Reported measurements

[lab-measured] Mg(OH)2 (at 589 nm, brucite, greatest principal value): refractive index = 1.59
[lab-measured] Y2SiO5 (at 420 nm, at emission peak wavelength): refractive index = 1.8
[lab-measured] CsMnCl3 (R-3m, at 579.1 nm, I, in the basal plane): refractive index = 1.6971
[lab-measured] NiO (at 589 nm, bunsenite): refractive index = 2.37
[lab-measured] CaCO3 (calcite, orientation-averaged, visible, relative to air): refractive index = 1.6
[lab-measured] H2O (at 589.3 nm, ice, along c, 273 K): refractive index = 1.3105
[lab-measured] Zn2SiO4 (R-3, at 589 nm, willemite, along c): refractive index = 1.715
[lab-measured] AgI (P63mc, at 589 nm, iodyrite, greatest principal value): refractive index = 2.22
[lab-measured] Sr3Ce(PO4)(CO3)3 (at 589 nm, daqingshanite-(Ce), trigonal, along c): refractive index = 1.609
[lab-measured] Se (amorphous, at 10600 nm): refractive index = 2.421
[lab-measured] BaB2(SiO4)2 (at 589 nm, middle principal value): refractive index = 1.656
[lab-measured] NH4H2PO4 (at 2000 nm, in air, in the basal plane): refractive index = 1.468